Values from experiment

SnO2 (at 589 nm, cassiterite) was studied experimentally, and its reflectance equals 10 %.

LiNbO3 (at 580 nm, one surface) was studied experimentally, and its reflectance equals 16 %.

As measured, AgFe2S3 (Cmce, at 640 nm, sternbergite, R1, lower reflectance of anisotropic section) is found to have a reflectance of 34.9 %.

As measured, Cu (film, at 1500 nm, fresh vacuum-deposited surface) is found to have a reflectance of 98.5 %.

As measured, Al (at 1600 nm, polished surface, 697 K) is found to have a reflectance of 90.8 %.

FeAs2 (at 600 nm, löllingite, minimum) was studied experimentally, and its reflectance equals 51 %.

As measured, Al (film, at 8000 nm) is found to have a reflectance of 98.7 %.

As measured, Ge (amorphous, at 500 nm, typical value, varies with preparation, 298 K) is found to have a reflectance of 47 %.

V2O3 (R-3c, at 470 nm, karelianite, corundum type, natural mineral with about 4% Fe2O3) was studied experimentally, and its reflectance equals 15 %.

Ag (at 700 nm, mainly polished surfaces, 298 K) was studied experimentally, and its reflectance equals 95 %.

AgCl (at 83000 nm, residual-ray band) was studied experimentally, and its reflectance equals 48.9 %.

Si (at 310 nm) was studied experimentally, and its reflectance equals 59 %.

As measured, CuFe2S3 (at 625 nm, cubanite, unpolarised, mean of measurements on natural mineral) is found to have a reflectance of 40.9 %.

As measured, Pt (at 589 nm) is found to have a reflectance of 70.1 %.

As measured, FeTiO3 (R-3, at 600 nm, ilmenite, minimum) is found to have a reflectance of 18 %.

Pb4FeSb6S14 (P21/c, at 700 nm, jamesonite, R1, minimum for polarised light) was studied experimentally, and its reflectance equals 31 %.

As measured, Ag3Mn2Pb4Sb7As4S24 (P21/c, at 471.1 nm, oyonite, Rmin, polarized, in air) is found to have a reflectance of 33.9 %.

As measured, Pt (at 589 nm, largest of several measurements, 300 K) is found to have a reflectance of 67.3 %.

As measured, PbS (at 700 nm, galena) is found to have a reflectance of 42 %.

Cr (film, at 600 nm, normal incidence, mirror coating) was studied experimentally, and its reflectance equals 62 %.

As measured, TlSb4.36As0.64S8 (P21/c, at 580 nm, parapierrotite, R1, lower polarised reflectance) is found to have a reflectance of 28.6 %.

Rh (film, at 1000 nm, fresh thick layer) was studied experimentally, and its reflectance equals 84.2 %.

Zn (at 545 nm, along c) was studied experimentally, and its reflectance equals 83.2 %.

Sb (at 2000 nm, polished, near-normal incidence) was studied experimentally, and its reflectance equals 60 %.